Reported measurements

Bi2O3 | measured | density 9 g/cm³
Sm (R-3m, Sm type) | measured | density 7.54 g/cm³
AlN (hexagonal) | measured | density 3.261 g/cm³
CuTb3SnS7 (hexagonal, calculated from X-ray cell) | measured | density 5.79 g/cm³
Cr3C2 (X-ray (theoretical) density) | measured | density 6.67 g/cm³
Ce4O4Se3 (directly measured density) | measured | density 6.29 g/cm³
Ge4S6Br4 (triclinic, calculated from X-ray cell) | measured | density 3.36 g/cm³
ErFe11Ti (I4/mmm, ThMn12 type, theoretical density from lattice constants) | measured | density 7.9608 g/cm³
SrBr2(H2O)6 (hexagonal) | measured | density 2.39 g/cm³
CrI2 | measured | density 5.02 g/cm³
Al2O3 (R-3c, corundum, 298 K) | measured | density 3.981 g/cm³
TbB12 (cubic, theoretical density) | measured | density 4.54 g/cm³
SiO2 (tridymite M, theoretical (X-ray) density) | measured | density 2.3 g/cm³
AlB12 | measured | density 2.6 g/cm³
TaBe12 | measured | density 4.1 g/cm³
Hg3Te2I2 (monoclinic, calculated from X-ray cell) | measured | density 7.508 g/cm³